Table 9. Energy gap of some solids
Material	$E_g$ (eV)
Cu3DyS3	1.6
copper magnesium tin sulfide	1.6
CuLa3GeS7	2.57
Cu6Sn5	0
copper selenite	3.9
CuSnCrS4	0.9